Experimental results

formula	plasma energy (experimental) [eV]
LuNi2B2C	4
Al (from fit of measured dielectric function to free-electron model)	15.2
Au (Drude fit to measured dielectric function)	9.06
Ag (Drude, interband term separate)	9.1